composition	band gap (lab-measured) [eV]
InSb (F-43m, zincblende, 298 K)	0.2